GaSb (298 K) was studied experimentally, and its formation enthalpy equals -41.86 kJ/mol.